Measured properties

Measurements on Ho (hexagonal, conical ferromagnetic to helical antiferromagnetic) yield a Curie temperature of 20 K.
By experiment, one obtains for Pd0.986Fe0.014 (Fm-3m, polycrystal, fcc, nominal composition, quenched) a Curie temperature of 50.25 K.